Values from experiment

[experimental] Al4(PO4)3(OH)3 (C2/c, trolleite, measured specific gravity): density = 3.1 g/cm³
[experimental] MgCO3 (specific gravity): density = 3 g/cm³
[experimental] NbMoCrTiAl (bcc): density = 6.6 g/cm³
[experimental] NiAl3: density = 4 g/cm³
[experimental] CoB: density = 7.3 g/cm³
[experimental] CaMn(CO3)2 (kutnahorite): density = 3.1 g/cm³
[experimental] Li3Sb (P63/mmc, α, Na3As type): density = 3 g/cm³
[experimental] Ni3(AsO4)2(H2O)8 (annabergite, typical average for mineral): density = 3.1 g/cm³